Laboratory data

compound	superconducting temperature (experimental) [K]
C0.972B0.028 (polycrystal, diamond, onset, approximate, 2.8% B-doped)	4
Tl2Ba2CuO6 (Tl-2201)	90
V (electrolytic, electron-beam remelted)	5.3
Nb3Ge (Pm-3n, film, A15, resistive onset, 3800 A sputtered film, target Nb/Ge 3.0)	21.4
GaSr2Ca2Cu3O9 (Ga-1223, synthesised under high pressure)	70
Tl2Ba2Ca2Cu3O10 (ceramic, 2223, tetragonal, zero resistance; annealed 250 h at 750 C in sealed evacuated quartz; nominal Tl1.7Ba2Ca2.3Cu3Oz)	126.9
Ca6(Sc0.4Ti0.6)5O14Fe2As2 (nominal composition)	42
V3Si	15
BRe2	2.8
AuIn2 (mean over fixed-point devices)	0.204
Bi2Sr2CaCu2O8.08 (ceramic, Bi-2212)	82
HoNi2B2C (onset)	8.8